InSb (from single-oscillator fit to reststrahlen band, 298 K) was studied experimentally, and its zone-centre TO phonon equals 177.6 cm⁻¹. As measured, InSb (substrate, 298 K) is found to have a zone-centre TO phonon of 179 cm⁻¹. ZrO2 (fluorite) was studied experimentally, and its zone-centre TO phonon equals 354 cm⁻¹. In0.53Ga0.47As (F-43m, polycrystal, zincblende, InAs-type mode, 298 K) was studied experimentally, and its zone-centre TO phonon equals 228 cm⁻¹. As measured, SiC (F-43m, 3C (zincblende)) is found to have a zone-centre TO phonon of 793 cm⁻¹. SiC (F-43m, zincblende) was studied experimentally, and its zone-centre TO phonon equals 796 cm⁻¹. Si (diamond, unstressed) was studied experimentally, and its zone-centre TO phonon equals 521 cm⁻¹. As measured, C (diamond) is found to have a zone-centre TO phonon of 1333 cm⁻¹. PbSe (film, 8.7e+17 carriers per cm³, p-type epitaxial on NaCl, oscillator fit) was studied experimentally, and its zone-centre TO phonon equals 45 cm⁻¹. As measured, BaO (Fm-3m, rocksalt) is found to have a zone-centre TO phonon of 155 cm⁻¹. As measured, CaF2 is found to have a zone-centre TO phonon of 262 cm⁻¹. AgCl (Fm-3m, rock-salt) was studied experimentally, and its zone-centre TO phonon equals 101 cm⁻¹. Sr0.40Ba0.60F2 (Fm-3m, fluorite) was studied experimentally, and its zone-centre TO phonon equals 199 cm⁻¹. NaF was studied experimentally, and its zone-centre TO phonon equals 234 cm⁻¹. As measured, CaSe is found to have a zone-centre TO phonon of 168 cm⁻¹. As measured, CdS0.27Se0.73 (E1, lower of two modes, in the basal plane) is found to have a zone-centre TO phonon of 173 cm⁻¹.